Measured properties

Q: What magnetic order has been measured for LaCo5?
A: ferromagnetic.

Q: What magnetic order has been measured for TbCo4B (2 K)?
A: ferrimagnetic.

Task: give the experimental result for LaFeO3 (bulk).
Answer: magnetic order antiferromagnetic

Task: give the experimental result for PrBa2Cu4O8 (powder, 3-D Pr ordering).
Answer: magnetic order antiferromagnetic

Task: give the experimental result for YBaMn2O5.5 (Ibam, canted moment).
Answer: magnetic order antiferromagnetic

Task: give the experimental result for GdBa2Cu3O7 (rare-earth sublattice, superconducting, slightly oxygen-deficient).
Answer: magnetic order antiferromagnetic

Q: What magnetic order has been measured for Mn3ZnN (perovskite, below 140 K)?
A: antiferromagnetic.

Task: give the experimental result for EuC2.
Answer: magnetic order ferromagnetic

Q: What magnetic order has been measured for CoTa3S6 (noncollinear, triangular lattice)?
A: antiferromagnetic.

Task: give the experimental result for HoNi2B2C (coexists with superconductivity).
Answer: magnetic order antiferromagnetic

Task: give the experimental result for (Lu0.8Ce0.2)2Fe17 (P63/mmc, Th2Ni17 type).
Answer: magnetic order antiferromagnetic

Task: give the experimental result for Ba2CoGe2O7 (P-421m, easy-plane, Co2+ S=3/2 spins).
Answer: magnetic order antiferromagnetic

Q: What magnetic order has been measured for Mn0.74Cu0.26 (γ (tetragonal, fct))?
A: antiferromagnetic.

Q: What magnetic order has been measured for La0.7Sr0.3MnO3 (bulk, metallic)?
A: ferromagnetic.

Task: give the experimental result for Fe0.1Zn0.9O (film, 28 nm thick, inkjet printed, 298 K).
Answer: magnetic order ferromagnetic

Q: What magnetic order has been measured for Dy (P63/mmc, hcp, below 87 K)?
A: ferromagnetic.

Task: give the experimental result for Fe7S8 (natural samples, ordered iron vacancies).
Answer: magnetic order ferrimagnetic

Q: What magnetic order has been measured for Sm2Fe23B3 (I-43d)?
A: ferromagnetic.

Q: What magnetic order has been measured for CoV2O4 (spinel)?
A: ferrimagnetic.

Task: give the experimental result for GdSb.
Answer: magnetic order antiferromagnetic

Q: What magnetic order has been measured for GdIn3 (bulk)?
A: antiferromagnetic.

Task: give the experimental result for NpSb2 (Cmce, LaSb2 type).
Answer: magnetic order ferromagnetic

Q: What magnetic order has been measured for Eu0.8Y0.2MnO3 (incommensurate non-collinear ground state, possibly weakly ferromagnetic)?
A: antiferromagnetic.

Q: What magnetic order has been measured for YCrO3 (canted, weak ferromagnetism along c)?
A: antiferromagnetic.

Task: give the experimental result for Fe4GeTe2 (R-3m, 7 layers thick).
Answer: magnetic order ferromagnetic

Task: give the experimental result for TlBa2YCu2O7 (polycrystal, Tl1212, tetragonal, as-sintered).
Answer: magnetic order antiferromagnetic

Task: give the experimental result for EuH2.
Answer: magnetic order ferromagnetic

Task: give the experimental result for TbAu2Si2 (powder).
Answer: magnetic order antiferromagnetic

Task: give the experimental result for CaIrO3 (Cmcm, post-perovskite, stripe-type with spin canting).
Answer: magnetic order antiferromagnetic

Task: give the experimental result for UN (NaCl type, type I).
Answer: magnetic order antiferromagnetic

Task: give the experimental result for Ca2FeAlO5.
Answer: magnetic order antiferromagnetic

Q: What magnetic order has been measured for PrFe2Ge2?
A: antiferromagnetic.